Some typical values of the forbidden gap are 0 eV for Cu₂Sb and 0.1 eV for PtSb₂.